Experimental results

Experiment gives WO3 (film, monoclinic, indirect Tauc exponent 1/2, nanocrystalline porous film deposited at 573 K, optical transmission) an optical gap of 3.46 eV. Experiment gives BaF2 an optical gap of 10.7 eV. Experiment gives CdSe (film, electrodeposited film, largest crystallite size, optical absorption) an optical gap of 1.74 eV. Experiment gives V2O5 (fundamental absorption edge, E parallel to a, polarized optical absorption, along a) an optical gap of 2.15 eV. Experiments find that CsTlCl3 (perovskite, approximate) has an optical gap of 2.5 eV. Experiment gives Si (amorphous, film, Tauc gap, sputtered, unhydrogenated, density 2.29 g/cm3) an optical gap of 1.26 eV. Experiment gives SbSI (powder, indirect forbidden gap, powdered single crystals, diffuse reflectance) an optical gap of 1.79 eV. Experiment gives In2Ge2O7 (film, spectroscopic ellipsometry) an optical gap of 4.0 eV. Experiments find that ZnO (P63mc, film, wurtzite, Al-doped, spray pyrolysis, direct, Tauc plot) has an optical gap of 3.3 eV. Experiment gives AgI (β, optical absorption, 298 K) an optical gap of 2.81 eV. Experiment gives Cu2O (film, indirect-transition plot, thin anodic passive film, photocurrent spectroscopy) an optical gap of 2.3 eV. Experiment gives CuInS2 (I-42d, film, chalcopyrite, direct, nanocrystalline, 7.9 nm crystallites, grown at 140 C, UV-vis Tauc plot) an optical gap of 1.52 eV.